Experimental results

In the laboratory, Mg2SiO4 (forsterite, 1073 K) shows a thermal conductivity of 1.84 W/(m K).
In the laboratory, ThO2 (approximate value, 373 K) shows a thermal conductivity of 10 W/(m K).
In the laboratory, Al13Co4 (orthorhombic, total, along a, 300 K) shows a thermal conductivity of 12.5 W/(m K).
According to lab measurements, PbTe (2e+18 carriers per cm³, p-type, 77 K) has a thermal conductivity of 7 W/(m K).
According to lab measurements, Pt (773 K) has a thermal conductivity of 79.5 W/(m K).
In the laboratory, Sm (298 K) shows a thermal conductivity of 13.4 W/(m K).
According to lab measurements, Bi0.88Sb0.12 (polycrystal, fine-grained, arc-plasma powder, particle size 1-5 um, 298 K) has a thermal conductivity of 1.2 W/(m K).
According to lab measurements, Pt (673 K) has a thermal conductivity of 73.6 W/(m K).